Experimental results

compound, source, monoclinic angle β [°]
"Na2Ni2Cr(PO4)3 (β, alluaudite type)", experimental, 114
Pt(NH3)4CuCl4 (Becton's salt), experimental, 92
CrPr2S4 (monoclinic), experimental, 92
NaB5O6(OH)4(H2O)3 (sborgite), experimental, 113
"Mn2P2O7 (powder, monoclinic)", experimental, 103
"Bi0.85Tb0.15FeO3 (ceramic, GdFeO3-type orthorhombic, monoclinic perovskite subcell, monoclinic perovskite subcell, nominal composition, coexists with rhombohedral phase, 298 K)", experimental, 92
Cd(VO)2(PO4)2 (α), experimental, 93
CaCoF5 (CaCrF5 type), experimental, 116
Fe0.5Mn0.5WO4 (wolframite), experimental, 91
BaMn8O16 (hollandite), experimental, 91
ZnSO4(H2O)6 (monoclinic), experimental, 98
Na2B12Br12(H2O)8, experimental, 100
Bi2O3 (bismite), experimental, 113
"Pb3As4S9 (baumhauerite, monoclinic)", experimental, 97
SnMo5O8, experimental, 110
"MnCr2S4 (monoclinic high-pressure, cation-deficient NiAs type, quenched from high pressure, ordered)", experimental, 91
CaAl2Si7O18(H2O)7 (stilbite), experimental, 129
(O2)Mn2F9, experimental, 102
"Ca2SiO3(OH)2 (hillebrandite, pseudo-orthorhombic, monoclinic symmetry uncertain)", experimental, 90
AgBi3S5 (pavonite homologue N=5), experimental, 94
CuVP2S6, experimental, 107
Ag2In2SiS6, experimental, 109
Mg2(UO2)(CO3)3(H2O)18 (bayleyite), experimental, 93
YNbO4 (M (monoclinic)), experimental, 94
CsFeBP2O8(OH), experimental, 103
Nd(OH)MoO4, experimental, 113
ErIr3B2, experimental, 91
TaCl4N3, experimental, 112
"Hg2Te2O7 (α, monoclinic)", experimental, 112
CaSO4(H2O)2 (gypsum), experimental, 127
Ba2Li3(PO3)7, experimental, 104
"Na3AlF6 (powder, monoclinic, precipitated at Na:Al:F = 3:1:6)", experimental, 90